Measured properties

According to lab measurements, CrB2 (low temperature, acoustic modes only convention, calorimetric) has a Debye temperature of 570 K.

According to lab measurements, (Mg0.92Fe0.072)2SiO4 (olivine, Hill average of single-crystal constants, elastic, 298 K) has a Debye temperature of 739.1 K.